{"formula": "Al2SiO4F2 (topaz, 298 K)", "source": "measured", "elastic constant C11 [GPa]": 281}
{"formula": "InAs", "source": "measured", "elastic constant C11 [GPa]": 85}